Reported measurements

compound, source, unit cell
"Ni3Ta (polycrystal, orthorhombic, phase within multiphase Ni-Al-Ta alloy, dissolves about 2-3 at.% Al)", measured, c = 4.54 Å
"InN (P63mc, wurtzite)", measured, "a = 3.53 Å, c = 5.69 Å"
"Pt3Zn (Pm-3m, L1_2, below about 800 C)", measured, a = 3.89 Å
Ti(PO3)3 (C form), measured, "a = 10.73 Å, b = 19.34 Å, c = 9.55 Å"
"Os2Si3 (tetragonal, Ru2Si3 type)", measured, c = 8.96 Å
YIrGe2 (YIrGe2 type), measured, "a = 4.26 Å, b = 15.98 Å, c = 8.81 Å"
KDy2Cl7 (unconventional setting P1121/a), measured, "a = 12.74 Å, b = 6.88 Å, c = 12.62 Å"
"CuCo2S4 (Fd-3m, spinel)", measured, a = 9.48 Å
"BaCo0.4Fe11.6O18.6F0.4 (P63/mmc, magnetoplumbite, along a, 298 K)", measured, a = 5.89 Å
SmMg3Zn6 (hexagonal), measured, "a = 14.62 Å, c = 8.78 Å"
"Mn4Sm6Si6O24(OH)2 (apatite, hydrothermally synthesized)", measured, "a = 9.43 Å, c = 6.82 Å"
"GaN (film, relaxed value, from line fit of a vs c for strained films)", measured, a = 3.19 Å